Experimental results

According to lab measurements, CdGa2S4 (I-4) has a unit cell of a = 5.55 Å, c = 10.17 Å.
According to lab measurements, CoSb3 (Im-3, powder, skutterudite, pristine, never compressed) has a unit cell of a = 9.03 Å.